As measured, Th (293 K) is found to have a resistivity of 15.2 μΩ cm.
Cu0.418Pd0.582 (polycrystal, 293 K) was studied experimentally, and its resistivity equals 46.66 μΩ cm.